Values from experiment

BaPuO3 (perovskite) | lab-measured | unit cell a = 4.39 Å